Reported measurements

## FeN0.27 (film, ε, Fe site with 1 N neighbour; average composition, for Fe, 298 K)
Experimental results
hyperfine field: 28.5 T

## Fe3O4 (magnetite, octahedral B site, corrosion deposit, for Fe, 298 K)
Experimental results
hyperfine field: 45.83 T

## Cu0.9Zn0.1Fe2O4 (powder, tetragonal spinel, B site, for Fe, 298 K)
Experimental results
hyperfine field: 49.86 T

## Eu3Fe5O12 (garnet, tetrahedral d site, for Fe, 85 K)
Experimental results
hyperfine field: 46.8 T

## Fe3S4 (thiospinel, octahedral site, for Fe, 298 K)
Experimental results
hyperfine field: 31 T

## CoFe2O4 (Fd-3m, spinel, B site, approximate, for Fe, 300 K)
Experimental results
hyperfine field: 50 T

## Fe2O3 (R-3c, powder, hematite, natural sample, for Fe, 298 K)
Experimental results
hyperfine field: 50.9 T

## Fe2O3 (R-3c, hematite, corundum type, for Fe, 298 K)
Experimental results
hyperfine field: 52 T

## NdFe12B6 (18h site, metastable phase in multiphase sample, for Fe, 20 K)
Experimental results
hyperfine field: 19.3 T

## Fe (low-temperature saturation value, for Fe)
Experimental results
hyperfine field: 33 T

## CoGa1.2Fe0.8O4 (Fd-3m, spinel, tetrahedral A site, mean value, zero applied field, low temperature, for Fe)
Experimental results
hyperfine field: 49 T

## Sr2Fe0.9Sc0.1ReO6 (double perovskite, mean of field distribution, Fe/Re site disorder, for Fe, 77 K)
Experimental results
hyperfine field: 50.2 T

## La0.33333Sr0.66667FeO3 (powder, perovskite, Fe3+ site, for Fe, 5 K)
Experimental results
hyperfine field: 46.3 T

## GdCo1.4Fe2.6B (6i site, for Fe, 298 K)
Experimental results
hyperfine field: 14.72 T

## Fe3O4 (Fd-3m, magnetite, Fe3+ (tetrahedral) sextet, accessory magnetite in natural chrysotile, for Fe, 298 K)
Experimental results
hyperfine field: 49 T

## NiFe0.3Cr1.7O4 (spinel, Ni2+ at tetrahedral site, positive sign, for Ni)
Experimental results
hyperfine field: 63 T

## EuTe (antiferromagnetic NSNS spin structure, for Eu)
Experimental results
hyperfine field: 26 T

## Fe2.25Mn0.75Si (powder, A,C sites, one of five components, for Fe, 4.2 K)
Experimental results
hyperfine field: 14.3 T

## Fe3O4 (powder, magnetite, higher-field sextet, minor phase in natural hematite, for Fe, 298 K)
Experimental results
hyperfine field: 49.3 T

## FeNi (P4/mmm, tetrataenite, ordered taenite, Alkidirate meteorite, for Fe, 298 K)
Experimental results
hyperfine field: 28.5 T

## FeNi (taenite, for Fe, 298 K)
Experimental results
hyperfine field: 28.9 T

## Gd2Fe14C (16k2 site, for Fe, 4.2 K)
Experimental results
hyperfine field: 34.9 T

## Fe3O4 (magnetite, inverse spinel, tetrahedral A site, Fe(III), for Fe, 298 K)
Experimental results
hyperfine field: 49 T

## Gd2Fe14B (8j2 site, for Fe, 298 K)
Experimental results
hyperfine field: 34.5 T

## Gd2Fe14B (4g site, for Gd, 4.2 K)
Experimental results
hyperfine field: 27.9 T

## Tb2Co7B3 (Co 6i1 site, second of two signals, for Co, 4.2 K)
Experimental results
hyperfine field: 4.93 T

## Fe3O4 (Fd-3m, powder, magnetite, site B, possibly non-stoichiometric, in multiphase particles, for Fe, 298 K)
Experimental results
hyperfine field: 45.8 T

## HoCo12B6 (R-3m, powder, SrNi12B6 type, 18g site, dilute 57Fe dopant on Co site, for Fe, 4.2 K)
Experimental results
hyperfine field: 6.6 T

## Fe2O3 (R-3c, hematite, natural iron ore, for Fe, 298 K)
Experimental results
hyperfine field: 51.8 T

## Fe2O3 (R-3c, powder, hematite (α), in Fe2(SO4)3 decomposition product, 600 °C for 300 min, for Fe, 298 K)
Experimental results
hyperfine field: 51.3 T

## Fe3O4 (Fd-3m, magnetite, tetrahedral A site, bulk, for Fe)
Experimental results
hyperfine field: 48.8 T

## Fe2O3 (R-3c, hematite, natural sample, for Fe, 298 K)
Experimental results
hyperfine field: 51.9 T